Measured properties

According to lab measurements, Ru (hexagonal) has a density of 12 g/cm³.
According to lab measurements, Rb2CdBi6Se11 (orthorhombic, calculated from X-ray cell) has a density of 6.6 g/cm³.
In the laboratory, Zn2SiO4 (R-3, willemite, X-ray density) shows a density of 4.2 g/cm³.
According to lab measurements, RuBr3 has a density of 5.4 g/cm³.
In the laboratory, SbOCl (P21/c) shows a density of 4.3 g/cm³.
According to lab measurements, U6Mn (tetragonal) has a density of 18 g/cm³.
According to lab measurements, YVO4 (I41/amd, zircon) has a density of 4.2 g/cm³.
In the laboratory, TlI (rhombic) shows a density of 7.1 g/cm³.
According to lab measurements, Tl2Ga2SnSe6 (tetragonal, calculated from X-ray lattice parameters) has a density of 6 g/cm³.
According to lab measurements, Al2PO4(OH)3 (C2/m, augelite, given as specific gravity) has a density of 2.7 g/cm³.
In the laboratory, InCl3 (monoclinic, 293 K) shows a density of 3.5 g/cm³.
According to lab measurements, Na (273 K) has a density of 0.97 g/cm³.
In the laboratory, Ba12Sn4S23 (monoclinic, calculated from X-ray cell) shows a density of 4.3 g/cm³.
According to lab measurements, La (hexagonal) has a density of 6.2 g/cm³.
According to lab measurements, AlBr3 (298 K) has a density of 3.2 g/cm³.
In the laboratory, BeO (ceramic, porosity 0 to 5%) shows a density of 3 g/cm³.
In the laboratory, In(OH)3 (dzhalindite) shows a density of 4.4 g/cm³.
According to lab measurements, Cu (heat-exchanger construction material) has a density of 9 g/cm³.
In the laboratory, AgBr shows a density of 6.3 g/cm³.
In the laboratory, Ba6Gd2Al4O15 (monoclinic, X-ray density) shows a density of 5.7 g/cm³.
In the laboratory, Li2.6Co0.4N shows a density of 2.2 g/cm³.
In the laboratory, UNi2 (P63/mmc, C14) shows a density of 13 g/cm³.
According to lab measurements, KF (initial density of shock specimen) has a density of 2.5 g/cm³.
In the laboratory, Fe4As2O11 (P-1, angelellite, X-ray density from cell) shows a density of 4.9 g/cm³.